Values from experiment

By experiment, one obtains for AlSb (at indirect band gap photon energy) a refractive index of 3.5.